Experimental results

Task: give the experimental result for Fe3Al.
Answer: magnetic order ferromagnetic

Task: give the experimental result for Tb0.95Y0.05Co3B2.
Answer: magnetic order ferrimagnetic

Q: What magnetic order has been measured for BaMnO3 (perovskite)?
A: antiferromagnetic.

Q: What magnetic order has been measured for UCu2Ge2 (I4/mmm, CeAl2Si2 type, becomes ferromagnetic between 25 and 40 K, 4.2 K)?
A: antiferromagnetic.

Task: give the experimental result for LaFeO3 (Pnma, orthorhombic perovskite, slightly canted, weak ferromagnetism along c).
Answer: magnetic order antiferromagnetic

Task: give the experimental result for (Fe0.50Ni0.50)75P16B6Al3 (amorphous).
Answer: magnetic order ferromagnetic

Task: give the experimental result for LaMnO3 (A-type, bulk).
Answer: magnetic order antiferromagnetic

Q: What magnetic order has been measured for GdNi2B2C (incommensurate modulated, zero field)?
A: antiferromagnetic.

Q: What magnetic order has been measured for LaMnAsO (P4/nmm, ZrCuSiAs type, G-type, spins along c)?
A: antiferromagnetic.

Q: What magnetic order has been measured for Gd0.1Y0.9 (spiral)?
A: antiferromagnetic.

Task: give the experimental result for GdMnO3 (orthorhombic, A-type).
Answer: magnetic order antiferromagnetic

Q: What magnetic order has been measured for ErFe3(BO3)4 (huntite type, easy-plane, below the Neel temperature)?
A: antiferromagnetic.

Q: What magnetic order has been measured for Y2Fe14B (P42/mnm, 4.2 K)?
A: ferromagnetic.

Q: What magnetic order has been measured for HoAs (Fm-3m, B1, below 1.8 kOe)?
A: antiferromagnetic.

Q: What magnetic order has been measured for Fe2O3 (hematite, low-temperature state, below 260 K)?
A: antiferromagnetic.

Task: give the experimental result for CoO (face-centred cubic).
Answer: magnetic order antiferromagnetic

Q: What magnetic order has been measured for TlFe3(SO4)2(OH)6 (R-3m, jarosite)?
A: antiferromagnetic.

Q: What magnetic order has been measured for Mn3Ge (P63/mmc, hexagonal, noncollinear)?
A: antiferromagnetic.

Q: What magnetic order has been measured for NdTiO3 (G-type)?
A: antiferromagnetic.

Task: give the experimental result for Mn3Zn0.93N (polycrystal, antiperovskite).
Answer: magnetic order antiferromagnetic

Task: give the experimental result for Gd2Rh3Si5.
Answer: magnetic order antiferromagnetic

Task: give the experimental result for Ho (hexagonal, lowest-temperature phase).
Answer: magnetic order ferromagnetic

Q: What magnetic order has been measured for LaFeO3 (film, orthorhombic, MBE film on SrTiO3(001))?
A: antiferromagnetic.

Task: give the experimental result for CuFeO2 (delafosite).
Answer: magnetic order antiferromagnetic